Laboratory data

[experimental] Cr (Im-3m, bcc, sublimation enthalpy at 298 K, 298 K): cohesive energy = 396.6 kJ/mol
[experimental] Si (standard enthalpy of atomisation): cohesive energy = 439 kJ/mol
[experimental] Te (enthalpy of atomisation at 298 K, from standard state, 298 K): cohesive energy = 196.7 kJ/mol
[experimental] Pd (sublimation enthalpy to atoms): cohesive energy = 376.6 kJ/mol
[experimental] Eu (heat of sublimation at 25 C, 298 K): cohesive energy = 175.3 kJ/mol
[experimental] Mn (standard enthalpy of atomisation): cohesive energy = 280.7 kJ/mol
[experimental] Si (atomization enthalpy at 25 C, 298 K): cohesive energy = 450 kJ/mol
[experimental] P: cohesive energy = 334 kJ/mol